Measured properties

BiB3O6 (α, 298 K) was studied experimentally, and its piezoelectric coefficient d34 equals 18.7 pC/N.